Reported measurements

In the laboratory, NbBe12 (body-centered tetragonal) shows a density of 2.92 g/cm³.
According to lab measurements, Ca3Fe2(SiO4)3 (Ia-3d, andradite, garnet, synthetic) has a density of 3.855 g/cm³.
In the laboratory, CaHPO4 (P-1, monetite, synthetic) shows a density of 2.929 g/cm³.
According to lab measurements, FeS2 (pyrite, specific gravity, approximate, natural mineral) has a density of 5 g/cm³.
In the laboratory, Rb2CrO4 (Pnma, orthorhombic) shows a density of 3.5 g/cm³.
According to lab measurements, KMgF3 (Pm-3m, cubic perovskite, X-ray density, 293 K) has a density of 3.188 g/cm³.
According to lab measurements, Cu3(CO3)2(OH)2 (P21/c, azurite, specific gravity, natural mineral) has a density of 3.77 g/cm³.
According to lab measurements, PbS (galena, average for mineral) has a density of 7.5 g/cm³.
In the laboratory, RbCl (298 K) shows a density of 2.82 g/cm³.
According to lab measurements, K2TiSi6O15 (davanite) has a density of 2.76 g/cm³.
In the laboratory, GaSm3Ge0.5S7 (hexagonal, calculated from X-ray cell) shows a density of 5.213 g/cm³.
According to lab measurements, Ca5Ga2As6 (orthorhombic) has a density of 4.218 g/cm³.